compound, source, size of the valence band offset [meV]
"GaAs (superlattice, extrapolated to zero pressure, low temperature, with Al0.25Ga0.75As, GaAs's edge is higher)", measured, 90
"CdTe (film, zincblende, unstrained offset, derived from strained heterostructure, with MnTe, CdTe's edge is higher)", measured, 270
ZnSe (with ZnS0.25Se0.75), measured, 170
"In0.53Ga0.47As (approximate, type II quantum well, with AlAs0.56Sb0.44, AlAs0.56Sb0.44's edge is higher)", measured, 70